Reported measurements

Task: give the experimental result for KBr.
Answer: refractive index 1.564

Q: What refractive index has been measured for SiO2 (at 589 nm, low tridymite, greatest principal value)?
A: 1.473.

Q: What refractive index has been measured for ZnSe (film)?
A: 2.6.

Q: What refractive index has been measured for Ge (Fd-3m, diamond structure)?
A: 4.09.

Task: give the experimental result for KH2PO4 (at 1500 nm, absolute, relative to vacuum, along c, 297.95 K).
Answer: refractive index 1.4558

Task: give the experimental result for CaSO4(H2O)0.5 (at 589 nm, bassanite, synthetic hemihydrate, along c).
Answer: refractive index 1.586

Q: What refractive index has been measured for Al(OH)3 (powder, gibbsite, mean index, typical commercial Bayer product)?
A: 1.57.

Task: give the experimental result for InAs (at 291 nm).
Answer: refractive index 3.761

Q: What refractive index has been measured for MgF2 (P42/mnm, at 1083 nm, sellaite, along c, 292.65 K)?
A: 1.3846.

Task: give the experimental result for NiSeO4(H2O)6 (at 486 nm, in the basal plane).
Answer: refractive index 1.5473

Q: What refractive index has been measured for LuAlO3 (Pnma, perovskite, average index, Ce-doped)?
A: 1.94.

Q: What refractive index has been measured for Cu2O (Pn-3m, at 671 nm, cuprite)?
A: 2.849.

Q: What refractive index has been measured for HgS (vermilion, pigment, visible light)?
A: 2.9.

Task: give the experimental result for ZrO2 (median index).
Answer: refractive index 2.2

Task: give the experimental result for PbO (at 589 nm, litharge, tetragonal, greatest principal value).
Answer: refractive index 2.665

Q: What refractive index has been measured for CdSe (long-wavelength limit, n infinity)?
A: 2.42.